GaAs (Ni contact annealed to form Ni2GaAs; doping type inferred as n, with Ni2GaAs) | measured | Schottky barrier for electrons 0.84 eV
GaN (Au/Pt/Ti multilayer contact, annealed 400-700 C, n-type) | measured | Schottky barrier for electrons 0.48 eV
Si ((111) face, (1x1) interface, laterally homogeneous, with Pb) | measured | Schottky barrier for electrons 0.74 eV
SiC (F-43m, 3C, with Au) | measured | Schottky barrier for electrons 1.1 eV
Ge (vacuum-cleaved surface, with Au, 77 K) | measured | Schottky barrier for electrons 0.5 eV
GaAs ((110) face, 1e+17 carriers per cm³, n-type, metal deposited as preformed clusters, Fermi level below CBM, with Ga) | measured | Schottky barrier for electrons 0.34 eV
SiC (P63mc, 4H, Si-face, hydrogen-terminated before metallization, with Ni) | measured | Schottky barrier for electrons 1.8 eV
Si (lightly doped n-type, with Nb) | measured | Schottky barrier for electrons 0.59 eV
GaAs (n-type, sputtered W contact annealed at 800 C, ideality factor 1.16, with W) | measured | Schottky barrier for electrons 0.72 eV
CdS (n-type, chemically treated surface, with Cu) | measured | Schottky barrier for electrons 0.47 eV
Ge ((111) face, n-type, native interface, with Sm) | measured | Schottky barrier for electrons 0.45 eV
CdTe (n-type, highest reported value, with Al, 300 K) | measured | Schottky barrier for electrons 0.76 eV